Table 5. Band-gap energy of some solids
Material	Eg (eV)
Ga0.5In0.5As	0.72
La₄As₃	0
cadmium tin arsenide (CdSnAs₂)	0.26
OsAs₂	0.9